Laboratory data

composition & method & Curie-Weiss temperature [K] \\
\hline
FeS (P63/mmc, NiAs type) & experiment & -917 \\
LaMnO3 (rhombohedral perovskite, approximate (nearly), fitted above the O'-rhombohedral transition) & experiment & 200 \\
ErAl & experiment & 28 \\
Gd2.671S4 (I-43d, 8.7e+19 carriers per cm³, Th3P4 type) & experiment & 10 \\
MgV2O4 (spinel) & experiment & -600 \\
FeI2 (P-3m1) & experiment & -23 \\
HoB4 (P4/mbm, UB4 type) & experiment & -14 \\
Pb0.94Mn0.06Te (Fm-3m, NaCl type, Curie-Weiss fit 300 to 650 K) & experiment & 0 \\
Ce0.4Nd0.6Al2 & experiment & 23 \\
Fe0.03Cr0.96V0.01 (modified Curie-Weiss fit above Neel temperature) & experiment & -14.3 \\
TbB6 (Pm-3m, CaB6 type) & experiment & -35 \\
HoPt2 & experiment & 2 \\
CrSb (approximate) & experiment & -1000 \\
HoAu3 (Pmmn, polycrystal, TiCu3 type, Curie-Weiss fit 200-300 K) & experiment & 10.8 \\
MnSi (P213, B20, fit above ordering temperature, below 300 K) & experiment & 30 \\
Eu0.996La0.004O & experiment & 133 \\